{"formula": "Au0.5Pt0.5 (single-phase solid solution)", "source": "measured", "Vickers hardness [kgf/mm²]": 250}
{"formula": "Au (99.99% purity, 473 K)", "source": "measured", "Vickers hardness [kgf/mm²]": 19}
{"formula": "Hf (P63/mmc, hcp)", "source": "measured", "Vickers hardness [kgf/mm²]": 152}
{"formula": "Sn (film, brush-plated electrodeposit)", "source": "measured", "Vickers hardness [kgf/mm²]": 7}
{"formula": "Y (10 kg load)", "source": "measured", "Vickers hardness [kgf/mm²]": 38}
{"formula": "WB (load 0.05 kgf)", "source": "measured", "Vickers hardness [kgf/mm²]": 3750}
{"formula": "MoSi2 (I4/mmm, C11b)", "source": "measured", "Vickers hardness [kgf/mm²]": 1290}
{"formula": "Cu (polycrystal, annealed, 100 g load)", "source": "measured", "Vickers hardness [kgf/mm²]": 65}
{"formula": "TiN (fcc)", "source": "measured", "Vickers hardness [kgf/mm²]": 1990}
{"formula": "Mo60Fe20B20 (amorphous, metallic glass)", "source": "measured", "Vickers hardness [kgf/mm²]": 1750}
{"formula": "Sn (approximate value, 298 K)", "source": "measured", "Vickers hardness [kgf/mm²]": 4}
{"formula": "FeS2 (Pa-3, pyrite, natural, pyrite III, higher Co and Ni)", "source": "measured", "Vickers hardness [kgf/mm²]": 1400}
{"formula": "ZrC (Fm-3m, NaCl type, microhardness)", "source": "measured", "Vickers hardness [kgf/mm²]": 2600}
{"formula": "Pd77.5Cu6Si17 (amorphous)", "source": "measured", "Vickers hardness [kgf/mm²]": 473}
{"formula": "Au (film, as-electroplated bump before annealing, 25 gf load)", "source": "measured", "Vickers hardness [kgf/mm²]": 130}
{"formula": "Ti (polycrystal, HV10, commercial purity 99.9% (grade 1))", "source": "measured", "Vickers hardness [kgf/mm²]": 137}
{"formula": "Ti0.75Al0.25N (film, as-deposited coating on cemented carbide)", "source": "measured", "Vickers hardness [kgf/mm²]": 2500}
{"formula": "Fe (annealed plate, HV0.2)", "source": "measured", "Vickers hardness [kgf/mm²]": 119}
{"formula": "TiN (Fm-3m, film, NaCl type, 10 g load)", "source": "measured", "Vickers hardness [kgf/mm²]": 2200}
{"formula": "Pb6Sn2FeSb2S14 (potosiite, 100 g load)", "source": "measured", "Vickers hardness [kgf/mm²]": 105}
{"formula": "Ti55Nb30Si15 (amorphous, melt-quenched ribbon, 100 g load)", "source": "measured", "Vickers hardness [kgf/mm²]": 580}
{"formula": "Li2Si2O5 (amorphous, glass, 500 g load)", "source": "measured", "Vickers hardness [kgf/mm²]": 535}
{"formula": "Si3N4 (ceramic)", "source": "measured", "Vickers hardness [kgf/mm²]": 1100}
{"formula": "Al5Nb34Ti35V5Zr21 (bcc)", "source": "measured", "Vickers hardness [kgf/mm²]": 320}